Experimental results

| composition | unit cell, experimental |
|---|---|
| NaCu5S3 (P6322, hexagonal) | a = 6.978 Å, c = 7.209 Å |
| AgI (Im-3m, α, 573 K) | a = 5.079 Å |
| Ca10.5(VO4)7 (R3c, powder, whitlockite-type) | a = 10.792 Å, c = 37.928 Å |
| TbAs (Fm-3m, NaCl type) | a = 5.827 Å |
| ZrO2 (monoclinic) | a = 5.151 Å, b = 5.203 Å, c = 5.316 Å |
| CaHPO4(H2O)2 (brushite) | b = 15.15 Å |
| Zn3P2 (P42/nmc, D5_9) | a = 8.089 Å, c = 11.407 Å |
| Rb18Cu31Cl49 (I-43d) | a = 21.22 Å |
| (NH4)2SiF6 (J1_1 (K2PtCl6 type)) | a = 8.37 Å |
| Ag2CdSnSe4 (orthorhombic) | c = 6.985 Å |
| CdCO3 (R-3c, G0_1 type) | a = 4.96 Å, c = 16.33 Å |
| YbSO4 (P6222, hexagonal, CePO4 type, second crystal, possibly slightly hydrated) | a = 7.004 Å, c = 6.433 Å |
| HfPo (P63/mmc, NiAs type, 298 K) | a = 4.058 Å, c = 6.717 Å |
| Mg(H2O)6SiF6 (J6_1 type) | a = 9.52 Å, c = 9.84 Å |
| Mn (α-Mn) | a = 8.922 Å |
| Ba3SmRu2O9 (P63/mmc, 6H perovskite) | a = 5.919 Å, c = 14.679 Å |
| Yb0.991Fe4Sb12 (filled skutterudite) | a = 9.156 Å |
| NaNdS2 (Fm-3m, NaCl type, cations statistically distributed) | a = 5.803 Å |
| DyNiAl (P-62m, ZrNiAl type) | a = 6.994 Å, c = 3.821 Å |
| Cs3Sb (Cs3Sb type (or BiF3 type)) | a = 9.128 Å |
| Na2O (Fm-3m, antifluorite) | a = 5.561 Å |
| Mg7(SiO4)3F2 (humite) | a = 4.735 Å, b = 10.243 Å, c = 20.72 Å |
| B40C4Al (rhombohedral, hexagonal axes) | a = 5.642 Å, c = 12.367 Å |
| Ba0.99Sr0.01TiO3 (ceramic, tetragonal) | a = 3.989 Å, c = 4.017 Å |